Values from experiment

Li2Si2O5 (incongruent) was studied experimentally, and its melting point equals 1307 K.
Mn was studied experimentally, and its melting point equals 1520 K.
As measured, Cs is found to have a melting point of 301.3 K.
As measured, Zn (hexagonal) is found to have a melting point of 692.65 K.
As measured, Ne (fcc) is found to have a melting point of 24.553 K.
As measured, SrZrO3 (approximate; also given only as above 2970 K) is found to have a melting point of 3115 K.
(Sr0.7Ce0.7Nd0.7)(Ti2.5Al0.5)O9 (perovskite, nominal composition, trace Al2Ti7O15) was studied experimentally, and its melting point equals 1646 K.
H6TeO6 was studied experimentally, and its melting point equals 409.15 K.
As measured, Zr (Im-3m, bcc) is found to have a melting point of 2123 K.
As measured, WC (approximate) is found to have a melting point of 3060 K.
ZnSe (F-43m, zincblende) was studied experimentally, and its melting point equals 1793 K.
As measured, Pt (IPTS-68 scale) is found to have a melting point of 2042 K.
As measured, H2O (ice, ice point) is found to have a melting point of 273.15 K.
As measured, Te (A8) is found to have a melting point of 723 K.
As measured, Si (cubic) is found to have a melting point of 1680 K.
Rb2CO3 was studied experimentally, and its melting point equals 1113 K.